{"formula": "GeV4S8 (middle-field of three V sites, for V, 1.4 K)", "source": "measured", "hyperfine field [T]": 4.8}
{"formula": "Fe9S11 (smythite, sextet 2 of 3, for Fe, 298 K)", "source": "measured", "hyperfine field [T]": 25.9}
{"formula": "Pd2MnSn (Fm-3m, polycrystal, L2_1, dilute 111Cd probe at Sn site, for Cd, 10 K)", "source": "measured", "hyperfine field [T]": 21.2}
{"formula": "BaFe10Mn2O19 (powder, hexaferrite, 2a site, for Fe, 300 K)", "source": "measured", "hyperfine field [T]": 48.9}
{"formula": "Fe (dilute implanted 91Sr impurity in Fe host, for Sr, 0.01 K)", "source": "measured", "hyperfine field [T]": 23.78}
{"formula": "Er3Fe5O12 (garnet, tetrahedral A site, for Fe)", "source": "measured", "hyperfine field [T]": 48.5}
{"formula": "Mg0.75Mn0.5Fe1.75O4 (second of two superimposed spectra, for Fe, 293 K)", "source": "measured", "hyperfine field [T]": 40}
{"formula": "Fe3O4 (magnetite, sextet with isomer shift 0.28 mm/s, for Fe, 300 K)", "source": "measured", "hyperfine field [T]": 48.7}
{"formula": "EuFe2(As0.72P0.28)2 (transferred field at Fe nucleus, Eu sublattice ordered, for Fe, 4.2 K)", "source": "measured", "hyperfine field [T]": 1.2}
{"formula": "HgCr2Se4 (Fd-3m, spinel, B site, for Cr, 4.2 K)", "source": "measured", "hyperfine field [T]": 17.9}
{"formula": "Fe (α, approximate, for Fe, 300 K)", "source": "measured", "hyperfine field [T]": 33}
{"formula": "Fe0.7Ni0.3 (Im-3m, bcc, for Fe, 80 K)", "source": "measured", "hyperfine field [T]": 35.4}
{"formula": "NiFe2O4 (spinel, tetrahedral A site, for Fe)", "source": "measured", "hyperfine field [T]": 51.5}
{"formula": "SmCo3B2 (printed as negative, for Co, 4.2 K)", "source": "measured", "hyperfine field [T]": 0.11}
{"formula": "HfFe2 (Fd-3m, cubic Laves, minority Fe site, intensity ratio 3:1, for Fe, 293 K)", "source": "measured", "hyperfine field [T]": 17.6}
{"formula": "Cu0.9Zn0.1Fe2O4 (powder, tetragonal spinel, octahedral B site, for Fe, 298 K)", "source": "measured", "hyperfine field [T]": 49.86}
{"formula": "Fe4N (γ', face-centred Fe site, for Fe)", "source": "measured", "hyperfine field [T]": 21.9}
{"formula": "Fe3O4 (magnetite, octahedral Fe(II)Fe(III) site, for Fe, 140 K)", "source": "measured", "hyperfine field [T]": 47.4}
{"formula": "ErRh4B4 (for Er, 0.1 K)", "source": "measured", "hyperfine field [T]": 770}
{"formula": "Dy2Fe23B3 (16c site, sample listed as amorphous, for Fe, 298 K)", "source": "measured", "hyperfine field [T]": 28.75}
{"formula": "Fe0.5TiS2 (for Fe)", "source": "measured", "hyperfine field [T]": 3}
{"formula": "GdBa2Cu3O6 (Cu(2) site, low oxygen content, below Gd Neel temperature, for Cu)", "source": "measured", "hyperfine field [T]": 7.68}
{"formula": "MgFe2O4 (powder, spinel, octahedral B site, average of distribution, fine-grained sol-gel powder, for Fe, 10 K)", "source": "measured", "hyperfine field [T]": 52.3}
{"formula": "BaCr2Fe10O19 (P63/mmc, magnetoplumbite, 2b site, for Fe, 298 K)", "source": "measured", "hyperfine field [T]": 40.6}